Values from experiment

## Cr2O3 (298 to 1773 K)
Experimental results
linear thermal expansion coefficient: 8.82 10⁻⁶/K

## SiO2 (amorphous, nominal average)
Experimental results
linear thermal expansion coefficient: 0.5 10⁻⁶/K

## Dy2O3 (Ia-3, cubic, Mn2O3 type)
Experimental results
linear thermal expansion coefficient: 7.74 10⁻⁶/K

## ZnS
Experimental results
linear thermal expansion coefficient: 7.2 10⁻⁶/K

## Al2O3 (R-3c, sapphire, oxygen-deficient, 1e18 cm-3 anion vacancies, anomalous low-temperature maximum, along [10-10], 70 K)
Experimental results
linear thermal expansion coefficient: 0.16 10⁻⁶/K

## LiYF4 (I41/a, scheelite, along a, 300 K)
Experimental results
linear thermal expansion coefficient: 14.31 10⁻⁶/K

## Ni3Al (1073 K)
Experimental results
linear thermal expansion coefficient: 15.1 10⁻⁶/K

## Ga (orthorhombic, along c, 293 K)
Experimental results
linear thermal expansion coefficient: 31 10⁻⁶/K